composition, source, Néel temperature [K]
"UBi2 (P4/nmm, ZrSiS type)", experimental, 180
ErCl3, experimental, 0.307
Tb0.91Y0.09Sb, experimental, 13.6
Ca2Fe2O5, experimental, 720
"LiCu2O2 (Pnma, upper of two successive magnetic transitions)", experimental, 24
Cu0.34Ni0.66O (approximate), experimental, 473
Cs2MnBr4(H2O)2 (P-1), experimental, 2.82
"Mn0.32Pd0.68 (I4/mmm, powder, MnPd3-type long-period superlattice)", experimental, 225
CsMnBr3(H2O)2, experimental, 5.75
Fe0.83Mn0.17 (hcp), experimental, 240
"Fe2O3 (ε, fine-particle material with about 10% vacancies)", experimental, 480
"LaMn3Mn4O12 (A-site ordered perovskite, B-site Mn sublattice)", experimental, 78
"YbRh2Si2 (approximate, kink in susceptibility)", experimental, 0.08
K3MoCl6, experimental, 4.7
"GdPb3 (Pm-3m, AuCu3 type)", experimental, 17
KMnF3 (collinear order; canted below 81 K), experimental, 88